Another example is Cs2Tl2Cl6, with a gap of 2.5 eV.

The valence and conduction bands of Tl2S are separated by 1.2 eV.

The gap of TlGaSn2Se6 is 1.86 eV.

The gap in TlGaSe2 amounts to approximately 1.93 eV.

ThTl3 is a metal, with no gap.

What is the gap of Tl? It has none, as it is a metal.

With a gap of approximately 1.4 eV, Tl2O3 is a semiconductor.

What is the gap of Tl3TaS4? It is around 2.6 eV.

Tl2S5 has a 1.5 eV gap.

The accepted value for the gap of TlSbSe2 is 0.82 eV.